formula	monoclinic angle β (measured) [°]
LiNdP4O12 (monoclinic, alternative cell with c 13.25 A)	144
ErCl3(H2O)6	94
FeSO4(H2O)7 (monoclinic, cell with Z = 8)	104
Al13Ru4 (monoclinic m-Al13Ru4)	108
Ni3.4Sn4 (powder, 39 nm crystallites in ball-milled composite with oxide-coated Si)	104
CaRb2(PO3)4 (P21/n setting)	102
(YS)1.23NbS2 (misfit layer, NbS2 sublattice, C2)	93
Ca2Mg5Si8O22F2 (fluor-tremolite, 293 K)	105
Fe20C9 (monoclinic, Pd5B2 type)	98
TlSb2F7 (monoclinic)	98
CBr4 (II (monoclinic))	111
Pb4(BO3)2SO4 (monoclinic)	111
NdTaO4	97
CaSO4(H2O)2 (gypsum, I2/a cell)	118
Cu2GeS3 (monoclinic)	108
CsCdInTe3 (monoclinic)	97
AgMnO4 (monoclinic (H0_9))	92
YIr3B2 (ErIr3B2 type)	93
BaNi3(OH)2(VO4)2	117
FeSO4(H2O)4 (rozenite)	90
Na7.69Ag0.31Ge4Se10 (monoclinic)	106
Li2PdF6 (Na2SnF6 type)	117
As2Te3 (monoclinic)	95
Ca4Si3O9(OH)2 (foshagite)	106